In the laboratory, Al5BO9 (ceramic, mean linear coefficient of polycrystal) shows a linear thermal expansion coefficient of 6.05 10⁻⁶/K.
In the laboratory, Cu (at about one third of melting point) shows a linear thermal expansion coefficient of 17 10⁻⁶/K.